Laboratory data

Experiment gives GaSb (F-43m, zincblende) a spin-orbit splitting of the valence band of 0.77 eV.
Experiment gives AlN (P63mc, wurtzite) a spin-orbit splitting of the valence band of 0.012 eV.
Experiment gives GaAs (F-43m, zincblende) a spin-orbit splitting of the valence band of 0.33 eV.
Experiments find that InAs (F-43m, zinc blende, 1.5 K) has a spin-orbit splitting of the valence band of 0.38 eV.
Experiment gives HgTe (bulk, between Γ8v and Γ7v, approximate) a spin-orbit splitting of the valence band of 1.1 eV.
Experiments find that BaS (from exciton doublet at absorption edge) has a spin-orbit splitting of the valence band of 0.17 eV.
Experiment gives GaSb (cubic) a spin-orbit splitting of the valence band of 0.75 eV.
Experiments find that HgSe (F-43m, zincblende, 10 K) has a spin-orbit splitting of the valence band of 0.4 eV.
Experiment gives ZnSiAs2 (300 K) a spin-orbit splitting of the valence band of 0.28 eV.
Experiments find that NaBr has a spin-orbit splitting of the valence band of 0.52 eV.
Experiments find that InAs (low temperature) has a spin-orbit splitting of the valence band of 0.43 eV.
Experiments find that AgGaSe2 (I-42d, chalcopyrite, 77 K) has a spin-orbit splitting of the valence band of 0.31 eV.